Experimental results

P2O5 (at 4600 mm Hg) by measurement -> melting point 569 °C
TaN by measurement -> melting point 3090 °C
AgGaSe2 (I-42d, chalcopyrite) by measurement -> melting point 856 °C
GeO2 (hexagonal) by measurement -> melting point 1120 °C
Na2S2 (β) by measurement -> melting point 480 °C
NbN by measurement -> melting point 2400 °C
LiInSe2 (red crystal, composition varies with colour) by measurement -> melting point 905 °C
PbBr2 by measurement -> melting point 367 °C